Measurements on Ag2S (argentite) yield a melting point of 842 °C.
By experiment, one obtains for LiBO2 a melting point of 850 °C.